HgSb4S8 possesses a bandgap of about 1.68 eV.

For NaSb, $E_g$ = 0.82 eV.